Laboratory data

Measurements on KNbO3 (at 633 nm, r13) yield a Pockels coefficient of 28 pm/V. Measurements on La3Ga5SiO14 (r11) yield a Pockels coefficient of 2.3 pm/V. Measurements on NH4H2PO4 (at 656 nm, r63, clamped) yield a Pockels coefficient of -4.8 pm/V. Measurements on LiTaO3 (at 633 nm, trigonal, r33) yield a Pockels coefficient of 35 pm/V. By experiment, one obtains for LiNbO3 (r33, unclamped, congruent, 298 K) a Pockels coefficient of 31 pm/V. Measurements on GaAs (at 10600 nm, r41, unclamped) yield a Pockels coefficient of 1.6 pm/V. Measurements on Ba2NaNb5O15 (at 632.8 nm, r33, at 90 MHz) yield a Pockels coefficient of 24 pm/V. Measurements on Ba2NaNb5O15 (point group mm2, r33, unclamped) yield a Pockels coefficient of 48 pm/V. By experiment, one obtains for KTa0.35Nb0.65O3 (tetragonal, r42 = r51) a Pockels coefficient of 1100 pm/V. Measurements on NH4H2PO4 (at 632.8 nm, r63, clamped) yield a Pockels coefficient of 4.5 pm/V. By experiment, one obtains for LiNbO3 (at 633 nm, r33, high frequency (clamped)) a Pockels coefficient of 31 pm/V. Measurements on Sr0.5Ba0.5Nb2O6 (at 633 nm, rc, unclamped) yield a Pockels coefficient of 218 pm/V. By experiment, one obtains for LiNbO3 (at 1150 nm, trigonal, effective rc = r33 - r13(no/ne)^3, unclamped) a Pockels coefficient of 19 pm/V. By experiment, one obtains for KNbO3 (at 633 nm, r42) a Pockels coefficient of 380 pm/V. By experiment, one obtains for GaAs (F-43m, zincblende) a Pockels coefficient of 1.2 pm/V. Measurements on Pb0.92La0.08(Zr0.65Ti0.35)0.98O3 (film, effective rc = r33-(n13/n33)^3 r13, (100)-oriented film on SrTiO3) yield a Pockels coefficient of 0 pm/V. Measurements on Ba0.25Sr0.75Nb2O6 (at 633 nm, r33, unclamped) yield a Pockels coefficient of 1340 pm/V. Measurements on ZnS (at 633 nm, hexagonal (6mm), r13, clamped) yield a Pockels coefficient of 0.9 pm/V. Measurements on ZnTe (at 633 nm, r41, high frequency, clamped) yield a Pockels coefficient of 4.3 pm/V. Measurements on KH2PO4 (at 630 nm, r63, unclamped) yield a Pockels coefficient of 10 pm/V. By experiment, one obtains for ZnS (F-43m, zincblende, r41) a Pockels coefficient of 1.6 pm/V. By experiment, one obtains for LiNbO3 (at 633 nm, r33, adiabatic, about 10 kHz) a Pockels coefficient of 31 pm/V. By experiment, one obtains for GdCa4O(BO3)3 (at 632.8 nm, r53, unclamped, 298 K) a Pockels coefficient of 1.5 pm/V. By experiment, one obtains for CdS (at 1150 nm, r51, 298 K) a Pockels coefficient of 2 pm/V.